Experiments find that Pr (0 K) has a cohesive energy of 356.7 kJ/mol.
Experiments find that Co (heat of atomisation) has a cohesive energy of 425 kJ/mol.
Experiments find that Ar (solid, sublimation enthalpy) has a cohesive energy of 7.7 kJ/mol.
Experiments find that Pt (standard enthalpy of atomization at 298 K, 298 K) has a cohesive energy of 566 kJ/mol.
Experiments find that Pd (enthalpy of atomization at 298.15 K, 298.15 K) has a cohesive energy of 378.2 kJ/mol.
Experiments find that P (red, atomisation enthalpy at 298 K, 298 K) has a cohesive energy of 333.9 kJ/mol.
Experiments find that Tb (heat of sublimation at 298 K, 298 K) has a cohesive energy of 388.7 kJ/mol.
Experiment gives Er (atomization enthalpy of standard state, 298 K) a cohesive energy of 317.1 kJ/mol.
Experiments find that Tb (sublimation enthalpy at 25 C, 298 K) has a cohesive energy of 393.69 kJ/mol.
Experiment gives Ce (Fm-3m, γ (fcc), enthalpy of sublimation) a cohesive energy of 422.6 kJ/mol.
Experiment gives V (heat of sublimation) a cohesive energy of 515 kJ/mol.
Experiment gives Ca (standard enthalpy of formation of gaseous atoms) a cohesive energy of 179.3 kJ/mol.